Values from experiment

## Zn (hexagonal)
Measured results
elastic constant C13: 52 GPa

## TeO2 (tetragonal, 298 K)
Measured results
elastic constant C13: 21 GPa

## H2O (ice, adiabatic, artificial ice, corrected to -16 C, 257 K)
Measured results
elastic constant C13: 5.8 GPa

## BeO (hexagonal)
Measured results
elastic constant C13: 88 GPa

## Cd (adiabatic, 298 K)
Measured results
elastic constant C13: 40 GPa

## Ru (P63/mmc, hcp, adiabatic, 298 K)
Measured results
elastic constant C13: 168 GPa

## Mg (hexagonal, adiabatic, 298 K)
Measured results
elastic constant C13: 21 GPa

## Cd
Measured results
elastic constant C13: 38 GPa

## KH2PO4
Measured results
elastic constant C13: 16 GPa

## NH4LiSO4 (305.15 K)
Measured results
elastic constant C13: 26 GPa

## MgSiO3 (enstatite (orthorhombic pyroxene), 298 K)
Measured results
elastic constant C13: 54 GPa

## AlPO4 (berlinite, approximately constant field)
Measured results
elastic constant C13: 13 GPa

## Dy (300 K)
Measured results
elastic constant C13: 21 GPa

## H2O (hexagonal ice, 250 K)
Measured results
elastic constant C13: 6.2 GPa

## H2O (ice, adiabatic, artificial ice, 257 K)
Measured results
elastic constant C13: 5.8 GPa

## LiNbO3 (constant electric field)
Measured results
elastic constant C13: 60 GPa

## Bi (trigonal, adiabatic, 298 K)
Measured results
elastic constant C13: 25 GPa

## Ba2NaNb5O15
Measured results
elastic constant C13: 50 GPa

## Zn (hexagonal, 450 K)
Measured results
elastic constant C13: 51 GPa

## FeSO4(H2O)7 (monoclinic, 298 K)
Measured results
elastic constant C13: 17 GPa

## LaF3 (trigonal, 298 K)
Measured results
elastic constant C13: 59 GPa

## SrSO4 (celestine, 293 K)
Measured results
elastic constant C13: 60 GPa

## YLiF4
Measured results
elastic constant C13: 53 GPa